Experimental results

Experiment gives Be3Al2Si6O18 (P6/mcc, beryl, 298 K) an elastic constant C13 of 118.5 GPa.
Experiment gives FeSiO3 (ferrosilite, 298 K) an elastic constant C13 of 72 GPa.